Experimental results

Al (calorimetric) | lab-measured | Debye temperature 426 K
Nb (fit at T near theta/2, calorimetric) | lab-measured | Debye temperature 265 K